Reported measurements

## Ti (film, at 578 nm)
Lab-measured results
extinction coefficient: 3.4

## Re (at 633 nm, along c)
Lab-measured results
extinction coefficient: 3

## W (at 633 nm)
Lab-measured results
extinction coefficient: 2.9

## As50Se50 (amorphous, film, at 632.8 nm, before light exposure)
Lab-measured results
extinction coefficient: 0.014

## Sb (at 431 nm)
Lab-measured results
extinction coefficient: 3.1

## Cu (at 484 nm, 298 K)
Lab-measured results
extinction coefficient: 2.6

## FeSi2 (film, at 590.4 nm, defect CsCl, metallic phase, epitaxial on Si)
Lab-measured results
extinction coefficient: 2.4

## Ag (at 775 nm)
Lab-measured results
extinction coefficient: 4.8

## Fe (at 387.5 nm)
Lab-measured results
extinction coefficient: 2.5

## Ag (at 248 nm)
Lab-measured results
extinction coefficient: 1.4

## Fe (at 1000 nm, 298 K)
Lab-measured results
extinction coefficient: 4.3

## Al (at 589.29 nm)
Lab-measured results
extinction coefficient: 7.1

## Cu (at 460 nm)
Lab-measured results
extinction coefficient: 2.6

## Pd2Si (at 167.5 nm, along c)
Lab-measured results
extinction coefficient: 1.1

## Bi (at 633 nm)
Lab-measured results
extinction coefficient: 3

## Au (at 5000 nm)
Lab-measured results
extinction coefficient: 33